Measured properties

Pb (polycrystal, for Co, 383 to 573 K) was studied experimentally, and its activation energy of diffusion equals 11.09 kcal/mol. As measured, Fe0.82V0.18 (polycrystal, paramagnetic, for V, 1153 to 1473 K) is found to have an activation energy of diffusion of 58.5 kcal/mol. As measured, Ti (polycrystal, β, high-activation-energy term of two-exponential fit, for Ni, 1203 to 1923 K) is found to have an activation energy of diffusion of 60 kcal/mol. As measured, Ag (for Fe, 1053 to 1213 K) is found to have an activation energy of diffusion of 49.36 kcal/mol. As measured, Zr (polycrystal, β, 96.6% purity, for C, 1373 to 1873 K) is found to have an activation energy of diffusion of 34.2 kcal/mol. Pt (polycrystal, for Pt, 1523 to 1998 K) was studied experimentally, and its activation energy of diffusion equals 66.5 kcal/mol. As measured, KCl (anion diffusion via vacancy pairs, for Cl) is found to have an activation energy of diffusion of 61 kcal/mol. As measured, Ti (α, chemical diffusion, for N, 1173 to 1843 K) is found to have an activation energy of diffusion of 45.25 kcal/mol. As measured, Nb (polycrystal, for U, 1773 to 2273 K) is found to have an activation energy of diffusion of 76.8 kcal/mol. MgO (interdiffusion, MgO with 0-15% NiO, for Ni) was studied experimentally, and its activation energy of diffusion equals 48.3 kcal/mol. As measured, Ti (polycrystal, β, second of two listed Arrhenius terms, for Ti, 1173 to 1813 K) is found to have an activation energy of diffusion of 60 kcal/mol. As measured, H2O (ice I, 3H tracer, self-diffusion, for H, 238 to 263 K) is found to have an activation energy of diffusion of 15.7 kcal/mol.